UPt3 has a gap of 0 eV. It is a metal.

UCoGa5 has a gap of 0 eV. It is a metal.

For UNi2Si2, the gap is zero.

For UAsTe, the gap is zero.